Reported measurements

Experiments find that SiO2 (β-quartz) has a unit cell of a = 5 Å, c = 5.46 Å.
Experiments find that CaBe2(PO4)2 (hurlbutite) has a unit cell of a = 8.29 Å, b = 8.8 Å, c = 7.81 Å.
Experiment gives BaTiO3 (ceramic, tetragonal perovskite) a unit cell of a = 3.99 Å, c = 4.03 Å.
Experiments find that PtPb4 (D1d) has a unit cell of a = 6.65 Å, c = 5.97 Å.
Experiments find that NaAl11O17 (β-Al2O3) has a unit cell of a = 5.59 Å, c = 22.53 Å.
Experiment gives Na a unit cell of a = 4.29 Å.
Experiments find that SrFe0.75Ti0.25O3 (R3m, powder, rhombohedral perovskite, annealed in air, hexagonal axes, 298 K) has a unit cell of a = 5.48 Å, c = 6.76 Å.
Experiment gives Mn0.72Co0.28S (Fm-3m, α, quenched from 1150 C) a unit cell of a = 5.21 Å.
Experiment gives Ir2Sr (Fd-3m, C15) a unit cell of a = 7.7 Å.
Experiments find that Ni10P3Sn (T1, Ni10P3Sn type) has a unit cell of a = 7.67 Å.
Experiments find that AgBiS2 (Fm-3m, NaCl type, cubic, disordered cations, high-temperature phase, 473 K) has a unit cell of a = 5.68 Å.
Experiment gives Na0.25(H2O)0.5MoO3 a unit cell of a = 3.88 Å, b = 19.09 Å, c = 3.73 Å.
Experiments find that Fe75Al20Co5 (Pm-3m, B2, quenched, then annealed 100 h at 650 K) has a unit cell of a = 2.89 Å.
Experiment gives WC (hexagonal) a unit cell of a = 2.91 Å, c = 2.84 Å.
Experiment gives Y (Im-3m, bcc, high-temperature phase, above 1478 C) a unit cell of a = 4.08 Å.
Experiments find that CaAl12O19 (P63/mmc, magnetoplumbite, along c) has a unit cell of c = 21.87 Å.